Laboratory data

composition	density (experimental) [g/cm³]
ZrSiO4 (I41/amd, zircon, calculated from X-ray cell)	4.7
Na (nominal density)	0.97